formula & method & size of the valence band offset [meV] \\
\hline
In0.52Al0.48As (lattice-matched, type I, approximate, with In0.53Ga0.47As) & experiment & 200 \\
Al0.37Ga0.63As (film, multi-quantum well, corrected for confinement energies, with AlAs, Al0.37Ga0.63As's edge is higher, 6 K) & experiment & 342 \\
In0.52Al0.48As (approximate, staggered type II, with InP) & experiment & 160 \\
Si0.595Ge0.394C0.011 (film, strained layer on Si, with Si, Si0.595Ge0.394C0.011's edge is higher) & experiment & 223 \\